Experiments find that CaTiSiO5 (at 589 nm, sphene) has a birefringence of 0.134.

Experiments find that TiO2 (I41/amd, at 589 nm, anatase) has a birefringence of 0.07.

Experiment gives Mg6Cr2(OH)16CO3(H2O)4 (at 589 nm, stichtite) a birefringence of 0.025.

Experiments find that NaAlSi2O6(H2O) (at 589 nm, analcime) has a birefringence of 0.001.

Experiment gives LiAlSi2O6 (at 589 nm, spodumene, monoclinic) a birefringence of 0.02.

Experiments find that NaNO3 (at 589 nm, nitratite, uniaxial negative) has a birefringence of 0.251.

Experiments find that Be3Al2Si6O18 (at 589 nm, beryl) has a birefringence of 0.007.

Experiments find that NaAlSi3O8 (at 589 nm, albite, peristerite variety) has a birefringence of 0.011.

Experiment gives Pb5(AsO4)3Cl (at 589 nm, mimetite) a birefringence of 0.015.

Experiments find that ZnCO3 (R-3c, at 589 nm, smithsonite) has a birefringence of 0.228.

Experiments find that SnO2 (cassiterite (tetragonal)) has a birefringence of 0.096.

Experiment gives CaAl4O7 (at 589 nm, monoclinic) a birefringence of 0.035.

Experiments find that Mg3Si2O5(OH)4 (at 589 nm, antigorite) has a birefringence of 0.008.

Experiment gives Al2SiO5 (Pnnm, at 589 nm, andalusite) a birefringence of 0.011.

Experiment gives Cs2Cd(SO4)2(H2O)6 (at 589 nm, monoclinic Tutton's salt) a birefringence of 0.0087.

Experiment gives KLiSO4 (P63, at 546.1 nm, II) a birefringence of 0.0006.